{"formula": "Ge (for Li, 1123 K)", "source": "measured", "diffusion coefficient [cm²/s]": 1e-05}
{"formula": "FeS (self-diffusion, metal-deficient Fe1-yS, for Fe, 1073 K)", "source": "measured", "diffusion coefficient [cm²/s]": 3.5e-07}